Some typical values of the band-gap energy are 0 eV for Hg3K, 1.82 eV for KSb5S8, 3.91 eV for KSr4B3O9, 3.09 eV for K2BaSnS4, 2.2 eV for NaK3Sn3Se8 and 1.71 eV for K2ZnSn2Se6.